Q: What Curie-Weiss temperature has been measured for MnF2 (P42/mnm, rutile, Curie-Weiss fit 76-295 K)?
A: -97 K.

Q: What Curie-Weiss temperature has been measured for TmN (Fm-3m, NaCl type)?
A: -18 K.

Task: give the experimental result for La0.7Y0.3TiO3 (Pnma, fit with temperature-independent term).
Answer: Curie-Weiss temperature -13 K

Task: give the experimental result for CrCl3.
Answer: Curie-Weiss temperature 44 K

Task: give the experimental result for MnNb2O6 (ceramic, columbite, pressed body, fit 90-298 K).
Answer: Curie-Weiss temperature -8 K

Task: give the experimental result for MnSe (Fm-3m, NaCl(B1) type).
Answer: Curie-Weiss temperature -297 K

Task: give the experimental result for TmBa2Cu3O7 (oxygen content 6+delta).
Answer: Curie-Weiss temperature -16 K

Q: What Curie-Weiss temperature has been measured for HoS?
A: -15 K.

Q: What Curie-Weiss temperature has been measured for Na8Al6Si6O24 (sodalite, sodium electrosodalite, Na-loaded)?
A: -178 K.

Task: give the experimental result for DyBa2Cu3O6.28 (tetragonal, vacuum annealed, oxygen-deficient).
Answer: Curie-Weiss temperature -8 K

Task: give the experimental result for Fe2Mo3O8 (P63mc, along c).
Answer: Curie-Weiss temperature -75 K

Task: give the experimental result for HoBa2Cu3O7 (orthorhombic YBa2Cu3O7 type, as prepared, oxygen content 7-y).
Answer: Curie-Weiss temperature -16 K

Task: give the experimental result for BiMnO3.
Answer: Curie-Weiss temperature 126 K

Q: What Curie-Weiss temperature has been measured for Pr0.73Fe4Sb12 (Im-3, filled skutterudite)?
A: 0.5 K.

Task: give the experimental result for LaMn0.01Ni0.99O3 (fit with temperature-independent susceptibility).
Answer: Curie-Weiss temperature -4 K

Q: What Curie-Weiss temperature has been measured for EuTe (Fm-3m)?
A: -7.5 K.